| composition | unit cell, measured |
|---|---|
| La0.94Ce0.06FeO3 (powder, orthorhombic perovskite) | a = 5.56 Å, b = 7.85 Å, c = 5.55 Å |
| Ba10(ReO5)6CO3 (P63cm, apatite) | a = 10.94 Å, c = 7.79 Å |
| Y2ZrS5 (orthorhombic) | a = 11.5 Å, b = 7.23 Å, c = 7.73 Å |
| Na4Li5(BO3)3 | a = 12.39 Å, b = 7.3 Å, c = 9.74 Å |
| CeNi5 (P6/mmm, CaCu5 type) | a = 4.88 Å, c = 4.01 Å |
| (UO2)(SO4)(H2O)3.5 (monoclinic C2/c) | a = 13.7 Å, b = 10.79 Å, c = 11.91 Å |
| Tl2VF5(H2O) (Fm-3m, K2PtCl6 type (J1_1)) | a = 8.47 Å |
| CaTb2S4 (I-43d, Th3P4 type) | a = 8.4 Å |
| CrUO4 | a = 4.87 Å, b = 11.79 Å, c = 5.05 Å |
| Mo4Ru2Te8 | a = 10.28 Å, c = 11.35 Å |
| La3Ni2B2N3 (tetragonal) | a = 3.71 Å |
| AlH2(IO3)5(H2O)6 (P63) | a = 16.11 Å, c = 12.38 Å |
| Mg2SnO4 (Fd-3m, spinel) | a = 8.64 Å |
| CaMn4Si5O15 (rhodonite) | c = 6.75 Å |
| Pr2(SO4)3 (monoclinic, B2/b setting, unique axis c) | a = 21.71 Å, b = 6.94 Å, c = 6.72 Å |
| Pd3B2 (hexagonal) | a = 6.48 Å, c = 3.42 Å |
| Mg2Al3(AlSi5O18) (low cordierite, orthorhombic) | a = 9.72 Å, b = 17.06 Å, c = 9.34 Å |
| SmNiO3 (orthorhombic) | a = 5.34 Å, b = 5.43 Å, c = 7.57 Å |
| Ca3SiO5 (triclinic T III, pseudo-orthohexagonal axes, 1213 K) | a = 24.63 Å, b = 14.29 Å, c = 25.41 Å |
| KCrS2 (R-3m, α-NaFeO2 type, hexagonal axes) | a = 3.62 Å, c = 21.16 Å |
| DyCo4B (P6/mmm, CeCo4B type, 298 K) | a = 4.99 Å |
| Al2O3 (γ (cubic)) | a = 7.8 Å |
| CuFe2O4 (I41/amd) | c = 8.72 Å |
| SnBi4Te7 (trigonal) | a = 4.4 Å |
| SrRuO3 (orthorhombic perovskite, Pbnm setting) | a = 5.57 Å, b = 5.53 Å, c = 7.86 Å |
| NdGaO3 (pseudo-cubic cell) | a = 3.86 Å |
| SrMg0.33Ta0.67O3 (perovskite, pseudocubic cell) | a = 4 Å |
| WCoB (TiNiSi type) | a = 5.75 Å, b = 3.2 Å, c = 6.65 Å |
| Ni49.9Mn24.6Ga20.4Co5.1 (polycrystal, tetragonal non-modulated martensite, cubic-derived axes, c/a above 1, 298 K) | a = 5.42 Å, c = 6.63 Å |
| SrTiO3 (Pm-3m, cubic perovskite, 300 K) | a = 3.9 Å |
| Ag2CdSnS4 (orthorhombic) | c = 6.69 Å |
| Zr3Si2 (P4/mbm, U3Si2 type) | a = 7.08 Å |